| Crystal | Energy gap (eV) |
|---|---|
| Pb₃Na | 0 |
| NaCu₅S₃ | 0.49 |